compound, source, shear modulus [GPa]
"CaMgSi2O6 (C2/c, diopside, 298 K)", experimental, 73
"Hf (P63/mmc, hcp)", experimental, 53
"Al (maximum over crystal directions, 298 K)", experimental, 28
Fe, experimental, 76
Ta (bcc), experimental, 69
"Pt (quasi-isotropic, 298 K)", experimental, 63
Sn, experimental, 20
Pu, experimental, 44
"Mg2Al4Si5O18 (ceramic, cordierite, 97% dense)", experimental, 50
"Ti (polycrystal, commercially typical pure metal)", experimental, 40
Tb, experimental, 23
Ca48Mg27Cu25 (amorphous), experimental, 12
Ta (bcc), experimental, 69
SiO2 (quartz), experimental, 44
"Zn (P63/mmc, hcp)", experimental, 40
"Cu (Fm-3m, fcc)", experimental, 50
"CdTiO3 (perovskite, isotropic aggregate value)", experimental, 98
"LiF (Hill average of single-crystal elastic constants, 298 K)", experimental, 49
"CsBr (polycrystal, cubic, 293 K)", experimental, 8.8
Pb (approximate), experimental, 6.5
"TiO2 (polycrystal, tetragonal, polycrystal average from single-crystal data, 293 K)", experimental, 113
"Li (Im-3m, bcc, 298 K)", experimental, 4.2
Al2O3, experimental, 164
"Ti (α (hcp), shear on the {10-10} plane, along [11-20], 298 K)", experimental, 34
"Ni (99.7% purity, 1073 K)", experimental, 60
"Ag (polycrystal, 293 K)", experimental, 30
V (bcc), experimental, 46
"SmAlO3 (perovskite, isotropic aggregate)", experimental, 123
Au (hard), experimental, 28
"Na (Im-3m, bcc)", experimental, 2.5
"UO2 (ceramic, typical ceramic)", experimental, 80
"Ba2Si2TiO8 (fresnoite, isotropic average, constant electric field, 298 K)", experimental, 42